According to lab measurements, TbVB4 (YCrB4 type, 298 K) has a unit cell of a = 5.97 Å, b = 11.6 Å, c = 3.475 Å.
In the laboratory, Ba9Bi18S36 (P63/m) shows a unit cell of a = 21.71 Å, c = 4.16 Å.
According to lab measurements, NpBr3 (β, PuBr3 type) has a unit cell of a = 12.68 Å, b = 4.12 Å, c = 9.17 Å.
In the laboratory, Ni (hexagonal, condensed from nickel vapour) shows a unit cell of a = 2.5 Å, c = 4.09 Å.
According to lab measurements, KAlSi3O8 (sanidine) has a unit cell of a = 8.61 Å, b = 13.033 Å, c = 7.174 Å.
According to lab measurements, Sc6Cu8Si8 (orthorhombic) has a unit cell of a = 13.096 Å, b = 6.42 Å, c = 3.94 Å.
According to lab measurements, Rh39Ga29Ge29 (defect silicide type) has a unit cell of a = 5.714 Å.
According to lab measurements, Zr2Se (Ta2P type) has a unit cell of a = 12.64 Å, b = 15.797 Å, c = 3.602 Å.
In the laboratory, SnP3 shows a unit cell of a = 7.366 Å.
According to lab measurements, Al2O3 (α) has a unit cell of a = 4.76 Å, c = 12.95 Å.
In the laboratory, CoVO3 (triclinic distorted ilmenite, 298 K) shows a unit cell of a = 4.98 Å, b = 5.411 Å, c = 4.929 Å.
In the laboratory, ZrTe3 (ZrSe3 type) shows a unit cell of a = 5.894 Å, b = 3.926 Å, c = 10.1 Å.
According to lab measurements, FeH (P63/mmc, ε' (dhcp), 90 K) has a unit cell of a = 2.679 Å, c = 8.77 Å.
According to lab measurements, Ni53Mn23.5Ga23.5 (Fm-3m, polycrystal, L21 austenite) has a unit cell of a = 5.83 Å.
According to lab measurements, SrPdNiGe2 (I4/mmm, polycrystal, ThCr2Si2 type) has a unit cell of a = 4.292 Å, c = 10.179 Å.
According to lab measurements, HfC (cubic) has a unit cell of a = 4.635 Å.